Na2Si2O5 (low-temperature monoclinic) by measurement -> unit cell a = 12.31 Å, b = 4.849 Å, c = 8.124 Å
GeBi2Te4 (hexagonal) by measurement -> unit cell a = 4.324 Å, c = 41.38 Å
HoMnO3 (orthorhombic, prepared at high pressure) by measurement -> unit cell b = 5.84 Å
TaNi2 (I4/mmm, powder, Cr2Al type) by measurement -> unit cell a = 3.16 Å, c = 7.95 Å
K2CaU6O20(H2O)9 (agrinierite) by measurement -> unit cell a = 14.04 Å, b = 24.07 Å, c = 14.13 Å
Ba(Eu0.5Pa0.5)O3 ((NH4)3FeF6 type ordered perovskite) by measurement -> unit cell a = 8.783 Å
ZnPr (cubic) by measurement -> unit cell a = 3.677 Å
CoU2O6 (P321, hexagonal) by measurement -> unit cell a = 9.095 Å, c = 4.99 Å
ZrMo2 (Fd-3m, C15) by measurement -> unit cell a = 7.6 Å
ZnAs2O4 (leiteite) by measurement -> unit cell a = 4.542 Å, b = 5.022 Å, c = 17.597 Å
EuFe4As12 (Im-3, filled skutterudite) by measurement -> unit cell a = 8.337 Å
YB2 (P6/mmm, C32) by measurement -> unit cell c = 3.825 Å
SrMgSi2 by measurement -> unit cell a = 14.374 Å, b = 4.451 Å, c = 11.398 Å
Li1.02Mn1.95Co0.02Y0.01O4 (Fd-3m, powder, spinel) by measurement -> unit cell a = 8.215 Å
Cr23C6 (face-centred cubic) by measurement -> unit cell a = 10.66 Å
Zn2VO4 (Fd-3m, spinel) by measurement -> unit cell a = 8.4 Å
CuAlAsO5 (urusovite) by measurement -> unit cell b = 10.255 Å
NH4Zr2(PO4)3 (rhombohedral) by measurement -> unit cell a = 8.676 Å, c = 24.288 Å
ZnSe (F-43m, zinc blende) by measurement -> unit cell a = 5.65 Å
Al2O3 (α (hexagonal)) by measurement -> unit cell a = 4.8 Å
K3Rh(NO2)6 by measurement -> unit cell a = 10.65 Å
UOTe (tetragonal) by measurement -> unit cell a = 4.004 Å, c = 7.491 Å
CaCu5 (P6/mmm, CaCu5 type) by measurement -> unit cell a = 5.09 Å, c = 4.09 Å
Rb2(VO)P2O7 by measurement -> unit cell a = 7.101 Å, b = 9.174 Å, c = 12.801 Å
CuFe6(PO4)4(OH)8(H2O)4 (chalcosiderite) by measurement -> unit cell a = 7.653 Å, b = 7.873 Å, c = 10.19 Å
Ag3SbS3 (pyrargyrite) by measurement -> unit cell a = 11.052 Å, c = 8.718 Å
PbO2 (α) by measurement -> unit cell a = 4.97 Å, b = 5.94 Å, c = 5.49 Å
Ca5(PO4)3(OH) (clinohydroxylapatite, apatite-(CaOH)-M, monoclinic, P21/b setting, gamma = 120 deg) by measurement -> unit cell a = 9.445 Å, b = 18.853 Å, c = 6.878 Å
Fe0.98Au0.02 (Im-3m, bcc (A2), solid solution limit) by measurement -> unit cell a = 2.869 Å
CdAl2Se4 (thiogallate) by measurement -> unit cell a = 5.746 Å, c = 10.68 Å
NaBe(CO3)(OH)(H2O)2 (P4/mcc, niveolanite) by measurement -> unit cell a = 13.13 Å, c = 5.419 Å
BaF2 (Fm-3m, cubic) by measurement -> unit cell a = 6.184 Å